Experimental results

[measured] GaAs (Be-doped, p-type, 3e18 cm-3 holes as grown, for Ga, 1228 K): diffusion coefficient = 8.28e-17 cm²/s
[measured] ZrSiO4 (zircon, natural radiation-damaged crystals, from local fit to measured points, for He, 550 K): diffusion coefficient = 7.97e-16 cm²/s
[measured] Si (amorphous, approximate value, free diffusion without trapping, for K, 673 K): diffusion coefficient = 2e-17 cm²/s
[measured] Pd0.448Au0.283Ag0.271 (ternary interdiffusion coefficient, direct term, Ag as dependent component, for Pd, 1198 K): diffusion coefficient = 2.74e-10 cm²/s
[measured] La0.6Sr0.4Fe0.8Co0.2O3 (ceramic, tracer, bulk lattice component, for O, 775 K): diffusion coefficient = 4e-12 cm²/s
[measured] Pr2NiO4 (Ruddlesden-Popper, tracer diffusion coefficient D*, for O, 1073 K): diffusion coefficient = 1.2e-07 cm²/s
[measured] NiMo6S8 (chemical diffusion coefficient, in aprotic electrolyte, for Ni, 300 K): diffusion coefficient = 1.7e-09 cm²/s
[measured] Al2O3 (lattice diffusion, for O, 1673 K): diffusion coefficient = 1e-17 cm²/s